Reported measurements

Experiment gives LiClO4(H2O)3 (hexagonal) a unit cell of c = 5.43 Å.
Experiments find that MnSiN2 (orthorhombic) has a unit cell of a = 5.27 Å, b = 6.5 Å, c = 5.07 Å.
Experiments find that CeDy4S7 (monoclinic Y5S7 type) has a unit cell of a = 12.86 Å, b = 3.84 Å.
Experiments find that LaBa1.8Ca0.2Cu3O7 (powder, La-123, perovskite-related, oxygen content 7+delta) has a unit cell of a = 3.91 Å, c = 11.73 Å.
Experiments find that (VO)2(P2O7) (high-pressure form) has a unit cell of a = 7.58 Å, b = 9.55 Å, c = 8.36 Å.
Experiments find that Ca2Nd3F(SiO4)3 (P63/m, apatite) has a unit cell of a = 9.54 Å, c = 7 Å.
Experiments find that Mn0.51Pd0.49 (β1, tetragonally distorted CsCl type, 870 K) has a unit cell of a = 2.99 Å.
Experiment gives Li3P (P63/mmc, Na3As type) a unit cell of a = 4.26 Å, c = 7.58 Å.
Experiments find that AgMg(H2O)2BP2O8(H2O) (hexagonal) has a unit cell of a = 9.46 Å, c = 15.83 Å.
Experiment gives BeAl2O4 (chrysoberyl (alexandrite), Cr-doped) a unit cell of a = 9.4 Å, b = 5.48 Å, c = 4.42 Å.
Experiments find that AgCuSe (eucairite, orthorhombic, 298 K) has a unit cell of a = 4.11 Å, b = 20.35 Å, c = 6.31 Å.
Experiment gives CsCdLaTe3 (orthorhombic) a unit cell of a = 4.64 Å, b = 16.7 Å, c = 12.17 Å.
Experiment gives Sm2Si2O7 (type A (tetragonal)) a unit cell of a = 6.69 Å, c = 24.38 Å.
Experiment gives AgBiS2 (hexagonal) a unit cell of a = 4.07 Å, c = 19.06 Å.
Experiments find that KAlSi3O8 (intermediate microcline, natural, Al/Si order index 61%) has a unit cell of a = 8.58 Å, b = 12.96 Å, c = 7.21 Å.
Experiments find that Nd0.6Sr0.4Co0.6Mn0.4O3 (powder, orthorhombic GdFeO3-type perovskite, oxygen content 3-delta) has a unit cell of a = 5.38 Å, b = 5.42 Å, c = 7.6 Å.
Experiment gives Mn2WSn (Fm-3m, L21, 298 K) a unit cell of a = 6.32 Å.
Experiment gives Yb2Co17 (hexagonal) a unit cell of a = 8.27 Å, c = 8.09 Å.
Experiment gives CaCO3 (vaterite, hexagonal) a unit cell of a = 7.13 Å, c = 8.52 Å.
Experiment gives Cs2S a unit cell of a = 8.57 Å, b = 5.38 Å, c = 10.38 Å.
Experiment gives Fe2MnAl (Fm-3m, L21, 298 K) a unit cell of a = 5.82 Å.
Experiments find that Li2Ba7Sn4S16 (cubic) has a unit cell of a = 14.58 Å.
Experiment gives Nb3B2 (P4/mbm, U3Si2 type) a unit cell of c = 3.29 Å.
Experiment gives TiAu2 a unit cell of a = 3.42 Å.
Experiments find that PdF3 (R-3c, PdF3 type) has a unit cell of a = 5.01 Å, c = 14.12 Å.
Experiments find that LuB15.5CN (trigonal) has a unit cell of a = 5.58 Å, c = 10.84 Å.
Experiments find that Cu2Pb2(SeO4)(SeO3)(OH)4 (schmiederite) has a unit cell of c = 9.4 Å.
Experiments find that Mg3B7O13Cl (F-43c, boracite, cubic, high-temperature phase, above 266 C) has a unit cell of a = 12.1 Å.
Experiments find that K3BAs2 has a unit cell of a = 9.61 Å, b = 9.11 Å, c = 9.19 Å.
Experiments find that YBa2Cu3O6.84 (orthorhombic) has a unit cell of a = 3.82 Å, b = 3.88 Å, c = 11.67 Å.
Experiments find that PbAl2Si2O8 has a unit cell of a = 8.41 Å, b = 13.04 Å, c = 14.36 Å.
Experiment gives InTm (Pm-3m, CsCl type, 298 K) a unit cell of a = 3.74 Å.